Measured properties

Measurements on Ti (film, initial heat, low coverage, evaporated film, for CO2) yield a heat of adsorption of 191 kcal/mol.